composition & method & melting point [°C] \\
\hline
(Fe0.22Co0.78)3V (L1_2 order lost above 950 C) & experiment & 1400 \\
MgV2O6 & experiment & 710 \\
H2SO4(H2O)4 (congruent) & experiment & -28 \\
Al2O3 (R-3c, sapphire, Ti-doped laser crystal) & experiment & 2050 \\
Tl & experiment & 303 \\
NH3OHCl (solid) & experiment & 150 \\
Nd2GeO5 & experiment & 1820 \\
KU2(PO4)3 (NZP type (β), rhombohedral) & experiment & 1450 \\